Values from experiment

Experiments find that SiC (maximum, at high growth temperature, for B) has a solid solubility of 2.5e+20 per cm³.

Experiment gives SiC (maximum, doped during sublimation growth, for Be) a solid solubility of 8e+20 per cm³.

Experiment gives Ge (maximum, for P) a solid solubility of 1e+20 per cm³.

Experiment gives Si (for Sb, 1373 K) a solid solubility of 5e+19 per cm³.

Experiment gives SiC (P63mc, 6H, maximum, above 2500 C, for Ti) a solid solubility of 3.3e+17 per cm³.

Experiments find that Ge (maximum, for As, 1073 K) has a solid solubility of 8.1e+19 per cm³.

Experiment gives GaAs (approximate, for Cd, 1273 K) a solid solubility of 2e+18 per cm³.

Experiment gives Si (for P, 1473 K) a solid solubility of 1.3e+21 per cm³.

Experiments find that Si (for Zn) has a solid solubility of 6e+16 per cm³.

Experiments find that InAs (Zn and Se together, Zn/Se = 3:1, for Zn+Se, 1073 K) has a solid solubility of 2.4e+20 per cm³.

Experiment gives Ge (maximum, for Au) a solid solubility of 2e+16 per cm³.

Experiments find that Si (for B, 1223 K) has a solid solubility of 2e+20 per cm³.

Experiment gives Si (for Sb, 1339 K) a solid solubility of 4.65e+19 per cm³.

Experiments find that Si (maximum, equilibrium solubility limit, for Bi) has a solid solubility of 8e+17 per cm³.

Experiment gives Ge (maximum, for Li, 1073 K) a solid solubility of 7.5e+18 per cm³.

Experiments find that Ge (maximum, for Ag, 1148 K) has a solid solubility of 1e+15 per cm³.

Experiments find that Si (maximum, for Mn, 1598 K) has a solid solubility of 3e+16 per cm³.

Experiments find that SiC (P63mc, 6H, maximum, above 2500 C, for Be) has a solid solubility of 8e+20 per cm³.

Experiment gives Ge (approximate, read from curve, Sb-doped Ge, for Be, 1193 K) a solid solubility of 3e+16 per cm³.

Experiment gives SiC (maximum, for P) a solid solubility of 4e+19 per cm³.

Experiment gives Ge (maximum, for Co) a solid solubility of 2e+15 per cm³.

Experiments find that Si (substitutional, for Au, 1573 K) has a solid solubility of 1e+17 per cm³.

Experiment gives Si (some tabulated values extrapolated from lower temperatures, for Ga, 1473 K) a solid solubility of 4e+19 per cm³.

Experiments find that Si (for Tl, 1373 K) has a solid solubility of 2e+17 per cm³.

Experiment gives Si (flat part of annealed implant profile, for Er, 1573 K) a solid solubility of 1e+16 per cm³.

Experiment gives Si (intrinsic conductivity at the diffusion temperature, for Mn, 1373 K) a solid solubility of 3.9e+15 per cm³.

Experiments find that Si (for Fe, 1473 K) has a solid solubility of 2e+16 per cm³.

Experiment gives Si (for Fe, 1573 K) a solid solubility of 2e+16 per cm³.

Experiments find that Ge (maximum, for Sb, 1073 K) has a solid solubility of 1.2e+19 per cm³.

Experiments find that Ge (maximum, for Ag, 1148 K) has a solid solubility of 9e+14 per cm³.

Experiment gives Si (total K content, disputed for possible surface contamination, for K, 823 K) a solid solubility of 5e+17 per cm³.

Experiment gives LiNbO3 (surface concentration, z-cut, for Yb, 1333 K) a solid solubility of 1.69e+20 per cm³.